Values from experiment

As measured, Cu (polycrystal, for Cu, 1123 to 1323 K) is found to have a diffusion prefactor D0 of 0.621 cm²/s.
Zn (hexagonal, for Zn, in the basal plane, 513 to 691 K) was studied experimentally, and its diffusion prefactor D0 equals 0.18 cm²/s.
As measured, Cu0.99Zn0.01 (chemical diffusion, for Zn, 1053 to 1188 K) is found to have a diffusion prefactor D0 of 0.056 cm²/s.
Cu (for Zn) was studied experimentally, and its diffusion prefactor D0 equals 0.8 cm²/s.
Cu (impurity diffusion, for Au) was studied experimentally, and its diffusion prefactor D0 equals 0.69 cm²/s.
As measured, Ni (for Ni, 1422 to 1663 K) is found to have a diffusion prefactor D0 of 1.39 cm²/s.
Fe (for H) was studied experimentally, and its diffusion prefactor D0 equals 0.0005 cm²/s.
Ge (for Cu, 900 to 1200 K) was studied experimentally, and its diffusion prefactor D0 equals 0.0033 cm²/s.
As measured, Nb0.90U0.10 (polycrystal, for U, 1973 to 2173 K) is found to have a diffusion prefactor D0 of 0.0025 cm²/s.
As measured, Fe (Im-3m, polycrystal, α, paramagnetic, for Nb, 1059 to 1162 K) is found to have a diffusion prefactor D0 of 50.2 cm²/s.
W (bcc, for W) was studied experimentally, and its diffusion prefactor D0 equals 1.88 cm²/s.
As measured, Al2O3 (branch with activation energy 636 kJ/mol, for O) is found to have a diffusion prefactor D0 of 1900 cm²/s.